Laboratory data

composition & method & density [g/cm³] \\
\hline
Na2Ca2Al6Si9O30(H2O)8 (C2, mesolite) & experiment & 2.3 \\
AlI3 & experiment & 3.95 \\
MnO2 (P42/mnm, pyrolusite) & experiment & 5.06 \\
Cu3(AsO4)2 (P21/c, synthetic monoclinic P21/c, X-ray density from cell) & experiment & 5.032 \\
K2(UO2)2(PO4)2(H2O)6 (P4/nmm, meta-ankoleite, calculated from unit cell) & experiment & 3.54 \\
CuS (covelline, specific gravity of mineral) & experiment & 4.6 \\
Zr(OH)4 (amorphous, amorphous powder) & experiment & 3.25 \\
CoSi2 & experiment & 4.96 \\
Au (nominal value, 300 K) & experiment & 19 \\
CaAl2O4 (monoclinic) & experiment & 2.89 \\
Fe4(AsO4)2O3 (P-1, angelellite, measured specific gravity, natural mineral with some Sb) & experiment & 4.95 \\
K (given as specific gravity, 293 K) & experiment & 0.86 \\
Au & experiment & 19.4 \\
Fe3O4 (Fd-3m, inverse spinel, bulk) & experiment & 5.197 \\
Al3(PO4)2(OH)3(H2O)5 (wavellite) & experiment & 2.33 \\
Cu9S5 (Fm-3m, digenite) & experiment & 5.715 \\
CsFeS2 (Immm, X-ray density) & experiment & 3.64 \\
Pt (fcc, 298 K) & experiment & 21.46 \\
MgSiO3 (amorphous, glass) & experiment & 2.758 \\
Pr & experiment & 6.79 \\
PaOS & experiment & 9.44 \\
Mg2Al4Si5O18 & experiment & 2.6 \\
Na4FeO3 (Cc) & experiment & 2.75 \\
Cs2LiYCl6 (elpasolite, Ce-doped) & experiment & 3.31 \\